Values from experiment

[measured] Pb0.94Sr0.06Ti0.47Zr0.53O3 (ceramic): piezoelectric coefficient d33 = 289 pC/N
[measured] ZnO (bulk): piezoelectric coefficient d33 = 12 pC/N
[measured] Bi4Ti2.975W0.025O12.025 (0.2 wt% Cr2O3 added): piezoelectric coefficient d33 = 22 pC/N
[measured] SrBi4Ti4O15 (ceramic, poled, before annealing, 298 K): piezoelectric coefficient d33 = 10 pC/N
[measured] BaTiO3 (ceramic, poled, approximate): piezoelectric coefficient d33 = 190 pC/N
[measured] (Pb0.6Ba0.4)Nb2O6 (ceramic): piezoelectric coefficient d33 = 220 pC/N
[measured] Bi0.73Ba0.27Fe0.69Ti0.29Zn0.02O3 (ceramic, coarse-grained, doped with 0.17 wt% MnO2): piezoelectric coefficient d33 = 145 pC/N
[measured] LiNbO3 (film, effective, converse effect, sputtered film): piezoelectric coefficient d33 = 12 pC/N
[measured] K0.5Na0.5NbO3 (ceramic, solid state reaction route): piezoelectric coefficient d33 = 80 pC/N
[measured] Ba0.7Bi0.15K0.15TiO3 (ceramic, perovskite): piezoelectric coefficient d33 = 54 pC/N
[measured] Pb(Mg0.22667Nb0.45333Ti0.32)O3 (film, film on substrate): piezoelectric coefficient d33 = 24 pC/N
[measured] Bi0.7Sr0.3Fe0.7Ti0.3O3 (ceramic, approximate, poled): piezoelectric coefficient d33 = 60 pC/N
[measured] Pb(Zn0.3333Nb0.6667)O3 (effective coefficient for the cut, along [111]): piezoelectric coefficient d33 = 83 pC/N
[measured] Na0.5K0.5NbO3 (ceramic, perovskite, hot-pressed): piezoelectric coefficient d33 = 160 pC/N
[measured] PbMg0.1333Nb0.2667Zr0.25Ti0.35O3 (ceramic, textured, F001 90%, along [001]): piezoelectric coefficient d33 = 1100 pC/N
[measured] K0.44Na0.52Li0.04Nb0.84Ta0.1Sb0.06O3: piezoelectric coefficient d33 = 270 pC/N
[measured] PbZr0.6Ti0.4O3 (film, rhombohedral, randomly oriented sol-gel film clamped on Si substrate, 0.9 um thick, under 6 MV/m dc bias, approximate): piezoelectric coefficient d33 = 77 pC/N
[measured] LiTaO3 (298 K): piezoelectric coefficient d33 = 8 pC/N
[measured] SbSI (approximate, 273 K): piezoelectric coefficient d33 = 1300 pC/N
[measured] K0.475Na0.475Li0.05NbO3 (along [001]): piezoelectric coefficient d33 = 405 pC/N
[measured] K0.458325Na0.458325Li0.05335Ag0.03Nb0.97Sb0.03O3 (ceramic, perovskite): piezoelectric coefficient d33 = 185 pC/N
[measured] Pb0.66Bi0.34Ti0.66Sc0.34O3 (ceramic, perovskite): piezoelectric coefficient d33 = 260 pC/N
[measured] BaTiO3 (ceramic, average grain size 19 um, conventionally sintered): piezoelectric coefficient d33 = 185 pC/N
[measured] Pb(Zn0.3067Nb0.6133Ti0.08)O3 (poled along [001], along [001], 298 K): piezoelectric coefficient d33 = 2500 pC/N